[experimental] Sm2O3 (Ia-3, film, C-form, UV absorption edge, 298 K): optical gap = 4.86 eV
[experimental] GaN (film, resonance energy of GaN buffer layer under InGaN, not strain-corrected, photoreflectance, 298 K): optical gap = 3.43 eV
[experimental] Fe10Ti10O35 (film, Fe-Ti mixed oxide): optical gap = 2.5 eV
[experimental] CuWO4 (film, Tauc plot): optical gap = 2.25 eV
[experimental] Cu2O (film, direct allowed, sputtered film, Tauc plot, 298 K): optical gap = 2.39 eV
[experimental] Ga2O3 (C2/m, 4.5e+18 carriers per cm³, β, Sn-doped, n-type, (-201) wafer, optical): optical gap = 4.71 eV
[experimental] CdTe (F-43m, film, zincblende, direct, 5450 A thick polycrystalline evaporated film, optical transmission): optical gap = 1.48 eV
[experimental] Ta2O5 (amorphous, film, Tauc-Lorentz gap, sputtered at 10 W/cm2, 0.3 Pa, O2 0.07, spectroscopic ellipsometry): optical gap = 4.04 eV
[experimental] Mn0.5Cd0.5S (powder, direct-gap plot, (αhν)^2, diffuse reflectance Tauc plot): optical gap = 2.24 eV
[experimental] Bi2MoO6 (powder, from absorption edge, UV-vis diffuse reflectance): optical gap = 2.68 eV
[experimental] CaSiN2 (powder, orthorhombic, diffuse reflection spectrum): optical gap = 4.16 eV
[experimental] Sb5O7I (Pc, 2MA, optical absorption edge, 298 K): optical gap = 3.3 eV
[experimental] ZnO (film, Al-doped, sputtered in Ar with 4.78% O2, Tauc plot): optical gap = 3.12 eV
[experimental] MoO3 (commercial sample, approximate, optical absorption edge): optical gap = 3.1 eV
[experimental] Yb2O3 (optical): optical gap = 4.4 eV
[experimental] Cu2O (film, cuprite, approximate, sputtered film, direct forbidden transition, Tauc plot, 298 K): optical gap = 2.2 eV